According to lab measurements, Fe3O4 (Fd-3m, at 650 nm, magnetite) has a reflectance of 20.7 %.

In the laboratory, Co0.52Al0.48 (Pm-3m, at 400 nm, CsCl structure, polished and annealed, hemispherical collection, 298 K) shows a reflectance of 29.7 %.

In the laboratory, Ag3Hg (at 589 nm, luanheite, hexagonal, R2 of anisotropic section) shows a reflectance of 74 %.

According to lab measurements, Cu3(VO4)2 (P-1, at 589 nm, mcbirneyite) has a reflectance of 18.7 %.

According to lab measurements, PbS (Fm-3m, at 700 nm, galena) has a reflectance of 42.2 %.

According to lab measurements, Ag2Te (at 580 nm, hessite, Rg, higher principal reflectance) has a reflectance of 41.3 %.

In the laboratory, Pt (at 265 nm) shows a reflectance of 50.6 %.

According to lab measurements, CoAs3 (Im-3, at 546 nm, skutterudite) has a reflectance of 54.4 %.

According to lab measurements, Fe9S10 (at 589 nm, pyrrhotite, hexagonal, along c) has a reflectance of 40.7 %.

In the laboratory, Ni (film, at 600 nm, electrolytically deposited, normal incidence) shows a reflectance of 64.9 %.

According to lab measurements, NiSb (P63/mmc, at 1000 nm, breithauptite, natural mineral, polished section, unpolarised, mean over grains) has a reflectance of 68.1 %.

According to lab measurements, Cu (film, at 500 nm) has a reflectance of 60 %.

In the laboratory, UO2 (Fm-3m, uraninite, red light, natural mineral) shows a reflectance of 12.5 %.

In the laboratory, RhNiAs (P4/nmm, at 546 nm, zaccariniite, Cu2Sb type, R2, synthetic) shows a reflectance of 54.1 %.

According to lab measurements, Au (at 600 nm, 298 K) has a reflectance of 92 %.

According to lab measurements, Rh (at 400 nm, specular, Heraeus data) has a reflectance of 78 %.

According to lab measurements, Ni (visible light) has a reflectance of 63.2 %.

According to lab measurements, CuS (P63/mmc, at 600 nm, covellite, unpolarised, mean over many grain orientations, natural mineral) has a reflectance of 9.5 %.

In the laboratory, Pb5Sb4S11 (at 400 nm, boulangerite, mean over grains, unpolarised light, natural mineral) shows a reflectance of 41.6 %.

According to lab measurements, CaWO4 (at 12500 nm, scheelite, polished surface) has a reflectance of 91 %.

According to lab measurements, Na (at 10000 nm, derived from measured n and k, 298 K) has a reflectance of 98.7 %.

In the laboratory, CuFeSe2 (Pm-3m, at 580 nm, eskebornite, R1, minimum polarisation) shows a reflectance of 30.6 %.

In the laboratory, Bi2Te3 (R-3m, at 700 nm, tellurobismuthite, R2 of bireflectance pair, polished section) shows a reflectance of 65.8 %.

In the laboratory, Pb3Sb8S15 (C2/c, at 400 nm, fülöppite, R2, higher polarised reflectance) shows a reflectance of 42.6 %.